Values from experiment

Experiments find that FeS2 (Pa-3, pyrite, for Fe, 81 K) has a quadrupole splitting of 0.62 mm/s.
Experiment gives Zn2SnO4 (Fd-3m, spinel, for Sn, 298 K) a quadrupole splitting of 0.75 mm/s.
Experiment gives Ir(NH3)5ICl2 (for Ir) a quadrupole splitting of 2.72 mm/s.
Experiment gives Ca2.93Mn0.03Na0.03Mg0.07Al0.10Ti0.44Fe1.67Si2.74O12 (powder, garnet, Fe2+ at octahedral Y site, for Fe, 298 K) a quadrupole splitting of 2.91 mm/s.
Experiment gives Fe7Si8O22(OH)2 (grunerite, Fe2+ at M(1),M(2),M(3), for Fe, 298 K) a quadrupole splitting of 2.79 mm/s.
Experiment gives Gd3Fe5O12 (Ia-3d, powder, garnet, 24d site, from magnetic sextet, uncertainty 0.02, for Fe) a quadrupole splitting of 0.01 mm/s.
Experiment gives Li0.61Ti0.29Fe2.07O4 (powder, spinel, tetrahedral A site, from magnetic sextet, for Fe, 298 K) a quadrupole splitting of 0.02 mm/s.
Experiments find that K2FeCl5(H2O) (for Fe, 298 K) has a quadrupole splitting of 0.213 mm/s.
Experiments find that BaFe12O19 (hexaferrite, 4f1 site, for Fe, 80 K) has a quadrupole splitting of 0.1 mm/s.
Experiments find that Mg2Al3.8Fe0.2Si5O18 (cordierite, Fe2+ doublet, hydrothermally grown, nominal composition, for Fe, 298 K) has a quadrupole splitting of 2.31 mm/s.
Experiment gives Mg0.13Fe0.87SiO3 (Pbca, orthopyroxene, M1 site, for Fe, 295 K) a quadrupole splitting of 2.48 mm/s.
Experiments find that Co3(Fe(CN)6)2 (low-spin Fe(III) site, for Fe, 77 K) has a quadrupole splitting of 0.85 mm/s.
Experiment gives Eu0.2Gd0.8FeO3 (for Eu, 298 K) a quadrupole splitting of 6.54 mm/s.
Experiments find that Li0.83FePS3 (Fe(A) site, as in host, for Fe, 298 K) has a quadrupole splitting of 1.56 mm/s.
Experiments find that FeS2 (powder, pyrite, airborne particles, for Fe) has a quadrupole splitting of 0.61 mm/s.
Experiments find that CaLaBa(Cu0.97Fe0.03)3O7 (P4/mmm, polycrystal, tetragonal, species A, Cu(1) square planar chain site, aged 12 years, for Fe, 298 K) has a quadrupole splitting of 1.69 mm/s.